Laboratory data

Experiments find that Ni2MnGa (bulk samples) has a saturation moment per atom of 1 μB. Experiments find that Ho0.5Nd0.5Al2 (4.2 K) has a saturation moment per atom of 1.17 μB. Experiment gives Pr2Fe14B (powder, extrapolated to 1/H = 0, 77 K) a saturation moment per atom of 2.05 μB. Experiments find that Fe2O3 (γ, inverse spinel on a tetragonal superlattice, 4.2 K) has a saturation moment per atom of 0.472 μB. Experiments find that Ni0.9672Cr0.0328 (extrapolated to 0 K from magnetization above 110 K) has a saturation moment per atom of 0.46 μB. Experiments find that NiFe2O4 (Fd-3m, spinel, quenched from 1623 K, 0 K) has a saturation moment per atom of 0.327 μB. Experiment gives Lu3Fe5O12 (Ia-3d, garnet, saturation moment at 0 K, 0 K) a saturation moment per atom of 0.253 μB. Experiment gives Fe (bcc, 4.2 K) a saturation moment per atom of 2.21 μB. Experiment gives SmCo3NiB a saturation moment per atom of 0.417 μB. Experiment gives Co (ground state) a saturation moment per atom of 1.71 μB. Experiment gives Lu2Fe17 (4.2 K) a saturation moment per atom of 1.83 μB. Experiments find that Li0.5Fe2.5O4 (Fd-3m, spinel) has a saturation moment per atom of 0.371 μB. Experiments find that EuS has a saturation moment per atom of 3.45 μB. Experiments find that Sm3Fe5O12 (Ia-3d, garnet) has a saturation moment per atom of 0.271 μB. Experiments find that GdCo11Ti (I4/mmm, ThMn12 type, 77 K) has a saturation moment per atom of 0.6 μB. Experiments find that Ga0.937Mn0.063N (film, spontaneous moment, printed per Mn, 2 K) has a saturation moment per atom of 0.0756 μB. Experiment gives Ga0.91Mn0.09N (printed per dopant cation) a saturation moment per atom of 0.041 μB. Experiments find that Fe0.65Co0.35 has a saturation moment per atom of 2.5 μB. Experiments find that Ni0.548Pd0.452 has a saturation moment per atom of 0.57 μB. Experiment gives MnBi (P63/mmc, NiAs type, 0 K) a saturation moment per atom of 1.98 μB. Experiment gives Y3Co11B4 (P6/mmm, Ce3Co11B4 type, mean moment per Co atom, 4.2 K) a saturation moment per atom of 0.24 μB. Experiment gives Pd0.9947Fe0.0053 a saturation moment per atom of 0.0581 μB. Experiment gives Co0.3Ni0.7 a saturation moment per atom of 0.97 μB. Experiment gives Co2MnAl (5 K) a saturation moment per atom of 0.99 μB.